formula, source, diffusion coefficient [cm²/s]
"SiO2 (amorphous, vitreous silica, for Al, 1273 K)", experimental, 1e-13
"MnO (self-diffusion, for Mn, 1273 K)", experimental, 1e-10
"Cd (4 at% Hg initial concentration, for Hg, 475 K)", experimental, 2.5e-09
"Sc (polycrystal, β, for Fe, 1790 K)", experimental, 4.4e-05